compound	static permittivity (measured)
Al2O3 (amorphous, ac value)	9.8